According to lab measurements, PCl5 (in PCl4+ tetrahedron, for P-Cl) has a bond length of 1.97 Å.